Experimental results

In the laboratory, FeS2 (Pa-3, 1.1e+18 carriers per cm³, pyrite, n-type, natural crystal, Hall) shows an electron mobility of 100 cm²/(V s).

In the laboratory, AlP (zincblende, 300 K) shows an electron mobility of 80 cm²/(V s).